- Pd2.2S (cubic, quenched): superconducting temperature (lab-measured) 1.63 K
- Sm1.3Ba1.7Cu3O7 (oxygenated, oxygen content 7-delta): superconducting temperature (lab-measured) 35 K
- Ba2YRu0.9Cu0.1O6 (ceramic, double perovskite, resistive onset, broad transition): superconducting temperature (lab-measured) 100 K
- Mo2N (Fm-3m, γ, cubic defect rock salt): superconducting temperature (lab-measured) 5.5 K
- GeTe (1.5e+21 carriers per cm³, p-type, Ge-deficient): superconducting temperature (lab-measured) 0.3 K
- YBa2Cu2.8Ni0.2O7 (ceramic, nominal composition, oxygen content 7-delta): superconducting temperature (lab-measured) 75.3 K
- Ti (film, Xe ion beam sputtered, lattice expanded about 1% over bulk): superconducting temperature (lab-measured) 2.52 K
- YBa2Cu3O6.957 (ceramic, zero resistance): superconducting temperature (lab-measured) 90.5 K
- Cr (Im-3m, film, bcc, thin film only, not bulk): superconducting temperature (lab-measured) 1.5 K
- C2PtU2 (tetragonal): superconducting temperature (lab-measured) 1.47 K
- YBa2Cu3O7 (perovskite-type, oxygen content 7-x): superconducting temperature (lab-measured) 90 K
- Bi2Sr2Ca2Cu3O10 (tetragonal Bi-2223): superconducting temperature (lab-measured) 110 K